- Zn(OH)2 (orthorhombic): unit cell (lab-measured) a = 5.17 Å, b = 8.55 Å, c = 4.93 Å
- Cs3Tl2Cl9 (K7_2 type): unit cell (lab-measured) a = 12.84 Å, c = 18.32 Å
- Mn11Si19 (P-4n2, 298 K): unit cell (lab-measured) a = 5.53 Å
- Ag8GeS6 (P4232, γ, 513 K): unit cell (lab-measured) a = 10.7 Å
- Mn10Sb2As2Si2O24 (parwelite): unit cell (lab-measured) a = 10.05 Å, b = 19.42 Å, c = 9.73 Å
- LuGaMgO4 (R-3m, (1,1)-type): unit cell (lab-measured) a = 3.39 Å
- EuSi2 (I41/amd, α-ThSi2 type, high-pressure high-temperature synthesised form): unit cell (lab-measured) a = 4.3 Å, c = 13.65 Å
- ZrMo2 (Laves): unit cell (lab-measured) a = 7.6 Å
- AlAsO4 (orthorhombic): unit cell (lab-measured) a = 7.16 Å, b = 7.15 Å, c = 7.11 Å
- MnN (film, θ, tetragonally distorted rocksalt, in film plane, sputtered on Ta, before annealing, c/a 1.04): unit cell (lab-measured) a = 4.1 Å
- Nb3Sn (Pm-3n, polycrystal, A15, 24.8 at.% Sn, 298 K): unit cell (lab-measured) a = 5.29 Å
- AlO(OH) (powder, boehmite, major phase in Zn-containing synthesis product with fraipontite): unit cell (lab-measured) a = 2.87 Å, b = 12.23 Å, c = 3.69 Å